{"formula": "HgCl2 (298 K)", "source": "measured", "formation enthalpy [kJ/mol]": -230}
{"formula": "CsI (cubic, 298 K)", "source": "measured", "formation enthalpy [kJ/mol]": -346}
{"formula": "Al0.15Cu0.85 ((Cu) solid solution, 298 K)", "source": "measured", "formation enthalpy [kJ/mol]": -9.6}
{"formula": "CdO (monteponite, 298 K)", "source": "measured", "formation enthalpy [kJ/mol]": -256}